Reported measurements

Researchers measured Zr (α, hcp, 298 K) and found that its thermal conductivity is 22 W/(m K).
When Ag6.5Sb6.5Ge37Te50 (cubic, 750 K) is measured, the thermal conductivity is 1.8 W/(m K).
Researchers measured Ni (polycrystal, 99.9% Ni, annealed, 298 K) and found that its thermal conductivity is 83 W/(m K).
When Pd (273 K) is measured, the thermal conductivity is 68.617 W/(m K).